Reported measurements

Tl2SrFe(NO2)6 (J2_1 or related structure) | lab-measured | unit cell a = 10.4 Å
Fe8N (α′, body-centred tetragonal) | lab-measured | unit cell a = 2.86 Å, c = 3.15 Å
URe2 (orthorhombic, low-temperature form, below 180 C) | lab-measured | unit cell a = 5.6 Å, b = 9.178 Å, c = 8.463 Å
LaAg0.54Au0.46Sb2 (powder) | lab-measured | unit cell a = 4.407 Å, c = 10.678 Å
Y0.5Al2.25Si9.75O0.75N15.25 (α-sialon (α-Si3N4 type), trigonal) | lab-measured | unit cell a = 7.829 Å, c = 5.708 Å
TbNiAl2 (MgCuAl2 type) | lab-measured | unit cell a = 4.084 Å, b = 10.11 Å
ZnAl2Se4 (chalcopyrite type) | lab-measured | unit cell c = 10.9 Å
Bi5TiNbWO15 (Aurivillius m=1.5, 298 K) | lab-measured | unit cell a = 5.423 Å, b = 5.403 Å, c = 41.744 Å
Cd3As2 (D5_9) | lab-measured | unit cell a = 8.96 Å, c = 12.66 Å
Ca2Mg5Si8O22F2 (fluortremolite) | lab-measured | unit cell a = 9.78 Å, b = 18.01 Å, c = 5.27 Å
Cs4Fe3F10 | lab-measured | unit cell a = 6.26 Å, b = 14.4 Å, c = 14 Å
HgCl2 (orthorhombic) | lab-measured | unit cell a = 5.963 Å, b = 12.735 Å, c = 4.325 Å
U4O9 (cubic) | lab-measured | unit cell a = 21.77 Å
S (R-3, rhombohedral, S6 rings, 298 K) | lab-measured | unit cell a = 10.818 Å, c = 4.28 Å
U (α, orthorhombic A20, 293 K) | lab-measured | unit cell a = 2.854 Å, b = 5.868 Å, c = 4.957 Å
W2FeB2 (Mo2NiB2 type) | lab-measured | unit cell a = 7.124 Å, b = 4.61 Å, c = 3.148 Å